Eg(Tb4GaSbS9) = 2.44 eV.

CuPbAsS3 (Eg = 1.33 eV) is a semiconductor.

TlMo6S8 is a metal, with no band gap.

How wide is the band gap in Mg2SnS4? It's about 2.05 eV.

With a band gap of 2.42 eV, CdS (wurtzite) is a semiconductor.

Eg(Y6Si2.5S14) = 2.4 eV.